In the laboratory, U0.8Pu0.2O2 shows a melting point of 2768 °C.
According to lab measurements, CoBr2 (hexagonal close-packed, in N2) has a melting point of 678 °C.